Measured properties

formula & method & magnetic order \\
\hline
Ce3Al (P63/mmc, α, Ni3Sn type) & experiment & antiferromagnetic \\
Fe2O3 (powder, gamma) & experiment & ferrimagnetic \\
BiFeO3 (incommensurately modulated spin structure) & experiment & antiferromagnetic \\
FeO(OH) (α, 298 K) & experiment & antiferromagnetic \\
La0.7Sr0.3FeO3 (G-type) & experiment & antiferromagnetic \\
La0.5Ca0.5MnO3 (charge-ordered, ferromagnetic at higher temperature) & experiment & antiferromagnetic \\
NpN (rock-salt) & experiment & ferromagnetic \\
Tb (P63/mmc, hcp, moments in basal plane) & experiment & ferromagnetic \\
Tb (P63/mmc, hcp, below 221 K; helical antiferromagnetic from 221 to 227.7 K) & experiment & ferromagnetic \\
DyMo6S8 (Chevrel phase, rhombohedral) & experiment & antiferromagnetic \\
V5S8 (film, ultra-thin film) & experiment & ferromagnetic \\
La0.6Sr0.4MnO3 (perovskite, bulk) & experiment & ferromagnetic \\
Cr0.9Ni0.1Te (P63/mmc, polycrystal, NiAs type) & experiment & ferromagnetic \\
BaMn2As2 (I4/mmm, ThCr2Si2 type, collinear G-type) & experiment & antiferromagnetic \\
PrOs2 (Laves phase) & experiment & ferromagnetic \\
K3Mn2F7 & experiment & antiferromagnetic \\